Values from experiment

| formula | formation enthalpy [kJ/mol], measured |
|---|---|
| Al6Si2O13 (mullite, 298 K) | -6775 |
| MgCl2(H2O)1 (298 K) | -966.16 |